{"formula": "PbZr0.282Ti0.318Zn0.1333Nb0.2667O3 (ceramic, 97% dense, sintered at 880 C for 4 h)", "source": "lab-measured", "piezoelectric coefficient d33 [pC/N]": 460}
{"formula": "Bi6.25La0.75Ti4NbO21 (ceramic)", "source": "lab-measured", "piezoelectric coefficient d33 [pC/N]": 16.6}
{"formula": "K0.498Na0.498Li0.004Nb0.996Bi0.004O3 (doped with 0.375% MnO2, along [002])", "source": "lab-measured", "piezoelectric coefficient d33 [pC/N]": 1050}
{"formula": "Ba0.85Ca0.15Zr0.1Ti0.9O3 (ceramic, R-T phase boundary)", "source": "lab-measured", "piezoelectric coefficient d33 [pC/N]": 620}
{"formula": "Ba0.95Ca0.05Ti0.90Sn0.10O3 (ceramic, approximate)", "source": "lab-measured", "piezoelectric coefficient d33 [pC/N]": 630}
{"formula": "PbMg0.1333Nb0.2667Zr0.25Ti0.35O3 (ceramic, Mn-doped, <001> textured 93%, contains 3% BaTiO3 templates)", "source": "lab-measured", "piezoelectric coefficient d33 [pC/N]": 720}
{"formula": "Ba0.97Ca0.03Ti0.9995Mn0.0005O3 (ceramic, 3 at.% Li-doped, sintered from solvothermal powder)", "source": "lab-measured", "piezoelectric coefficient d33 [pC/N]": 234}
{"formula": "Bi0.36Pb0.64Sc0.36Ti0.64O3 (ceramic)", "source": "lab-measured", "piezoelectric coefficient d33 [pC/N]": 450}
{"formula": "BaTiO3 (poled, pure)", "source": "lab-measured", "piezoelectric coefficient d33 [pC/N]": 191}
{"formula": "AlN (approximate typical value)", "source": "lab-measured", "piezoelectric coefficient d33 [pC/N]": 6}
{"formula": "ZnO (approximate typical value)", "source": "lab-measured", "piezoelectric coefficient d33 [pC/N]": 13}
{"formula": "K0.46Na0.46Ag0.08Nb0.92Ta0.08O3 (ceramic)", "source": "lab-measured", "piezoelectric coefficient d33 [pC/N]": 183}
{"formula": "BaTiO3 (ceramic, tetragonal, 001-textured 97%)", "source": "lab-measured", "piezoelectric coefficient d33 [pC/N]": 274}
{"formula": "Pb0.952Ba0.024Sr0.024(Sc0.5Nb0.5)0.16(Mg0.3333Nb0.6667)0.17(Ni0.3333Nb0.6667)0.17Zr0.13Ti0.37O3 (ceramic, perovskite, poled ceramic)", "source": "lab-measured", "piezoelectric coefficient d33 [pC/N]": 850}
{"formula": "Bi0.47Na0.47Ba0.06TiO3 (ceramic, poled, morphotropic phase boundary composition, sintered at 1200 C)", "source": "lab-measured", "piezoelectric coefficient d33 [pC/N]": 125}
{"formula": "GaN (film, effective, converse effect, CVD film)", "source": "lab-measured", "piezoelectric coefficient d33 [pC/N]": 2.8}